Measured properties

composition, source, static permittivity
"TiO2 (P42/mnm, rutile, at 75 cm wavelength, in the basal plane)", measured, 89
"Sr2Nb2O7 (component 22, at 1 kHz, along b, 298 K)", measured, 46
"Sr0.25Ba0.75Nb2O6 (tetragonal, small-signal, along c, 298 K)", measured, 118
"ZnO (at 100 kHz, along a, 298 K)", measured, 8.4
"RbH2PO4 (tetragonal, small-signal, along c, 298 K)", measured, 22
"PbBr2 (radio-frequency, at wavelength 130.4 (unit not stated))", measured, 43.7
TlCl, measured, 32.7
"TiO2 (P42/mnm, rutile, along c)", measured, 170
"Ca0.2Li0.25Nd0.35La0.1TiO3 (ceramic, microwave)", measured, 110.4
"BeO (ceramic, at 10 GHz, 99.5% BeO ceramic, 773 K)", measured, 6.6
Ba(Ti0.95Zr0.05)O3 (ceramic), measured, 1400
"Sr0.5Ba0.5Nb2O6 (constant stress (free), along polarisation direction, along c)", measured, 400
BaTiO3, measured, 1260
"KTa0.50Nb0.50O3 (film, at 12.5 GHz, 350 nm film on R-plane sapphire)", measured, 290
CsF (low temperature), measured, 7.27
"KNbO3 (orthorhombic mm2, clamped, along x2)", measured, 780